| compound | electron affinity [eV], measured |
|---|---|
| C (Fd-3m, (100) face, diamond, clean surface, after 1150 C anneal) | 0.7 |
| GaAs (clean surface, approximate value) | 4 |
| GaSb (F-43m, zincblende, 300 K) | 4.03 |
| Xe (solid) | 0.5 |
| SiC (P63mc, 4H, 300 K) | 3.5 |
| SiO2 | 1.1 |
| Kr (solid, 20 K) | 0.25 |
| InSb (F-43m, zincblende, 300 K) | 4.69 |
| C (Fd-3m, (100) face, diamond, clean surface) | 0.65 |
| CuInS2 (I-42d, chalcopyrite) | 4.04 |
| Na2KSb (film, p-type, without Cs treatment) | 1 |
| CuInSe2 ((011) face, UHV-cleaved, from work function and valence band edge) | 4.7 |